Measured properties

In the laboratory, NaPN2 (I-42d, chalcopyrite, for Na-N) shows a bond length of 2.4 Å.